Laboratory data

When AgCd2GaSe4 (approximate value, 77 K) is measured, the band gap is 1.7 eV.

When C (diamond, indirect) is measured, the band gap is 5.5 eV.

When PbCrO4 is measured, the band gap is 2.3 eV.

When CdTe (F-43m, zincblende, direct, cryogenic temperature) is measured, the band gap is 1.6 eV.